Measured properties

Measurements on MnNiGe0.95In0.05 (for Ge-Ni, 298 K) yield a bond length of 2.4 Å.

By experiment, one obtains for CdP2 (Pna21, α, for Cd-P) a bond length of 2.6 Å.

Measurements on NH4Cl (Fm-3m, NaCl type, ammonium ion centre to Cl, 6-coordinate, for NH4-Cl) yield a bond length of 3.3 Å.

Measurements on Cu0.284Cr0.656Fe2.060O4 (Fd-3m, powder, spinel, mean over mixed cations on tetrahedral A site, for A-O, 298 K) yield a bond length of 1.9 Å.

Measurements on VOMoO4 (P4/n, short axial V=O bond, for V-O) yield a bond length of 1.7 Å.

By experiment, one obtains for AlN (F-43m, sphalerite (B3), for Al-N) a bond length of 1.9 Å.

By experiment, one obtains for CeC2 (I4/mmm, tetragonal CaC2 type, for C-C) a bond length of 1.3 Å.

Measurements on Li13Sn5 (P-3m1, for Sn-Sn) yield a bond length of 2.9 Å.

Measurements on CaMn0.85Mg0.10Zn0.05SiO4 (glaucochroite (olivine), mean of 4 bonds, T site, for Si-O) yield a bond length of 1.6 Å.

Measurements on SrTb2O4 (Pnma, CaFe2O4 type, Tb(II) site, shortest bond, for Tb-O) yield a bond length of 2.2 Å.

By experiment, one obtains for FeAs2 (loellingite, for As-As, 298 K) a bond length of 2.5 Å.

By experiment, one obtains for Li (for Li-Li, 298 K) a bond length of 3 Å.